Measured properties

SiO2 (coesite, 298 K) by measurement -> elastic constant C46 9.9 GPa
CaAl2Si2O8 (anorthite, treated as monoclinic, 298 K) by measurement -> elastic constant C46 -1 GPa